Values from experiment

Task: give the experimental result for Pr2(SO4)3 (Curie-Weiss fit above liquid nitrogen temperature, to 374 K, for Pr).
Answer: effective paramagnetic moment 3.6 μB

Task: give the experimental result for GdCu2Ge2 (for Gd).
Answer: effective paramagnetic moment 8 μB

Task: give the experimental result for MnCO3 (for Mn).
Answer: effective paramagnetic moment 5.6 μB

Q: What effective paramagnetic moment has been measured for Mn(NO3)2 (orthorhombic, for Mn)?
A: 5.5 μB.

Task: give the experimental result for Fe0.06Co0.94As3 (Im-3, skutterudite, for Fe).
Answer: effective paramagnetic moment 2.1 μB

Task: give the experimental result for YbPdSn (Pnma, TiNiSi type, for Yb).
Answer: effective paramagnetic moment 1.4 μB

Task: give the experimental result for CeAl3 (Curie-Weiss fit, data 4.2-300 K, for Ce).
Answer: effective paramagnetic moment 2.6 μB

Q: What effective paramagnetic moment has been measured for CeAs (Fm-3m, NaCl type, for Ce)?
A: 2.7 μB.

Task: give the experimental result for K3CuF6 (for Cu, 300 K).
Answer: effective paramagnetic moment 2.8 μB

Q: What effective paramagnetic moment has been measured for USb (NaCl type, approximate, for U)?
A: 3.8 μB.

Task: give the experimental result for Na2CoCl4 (for Co).
Answer: effective paramagnetic moment 4.6 μB

Q: What effective paramagnetic moment has been measured for GdNi1.85Fe0.15H3.8 (Fd-3m, MgCu2 type, for Gd)?
A: 7.3 μB.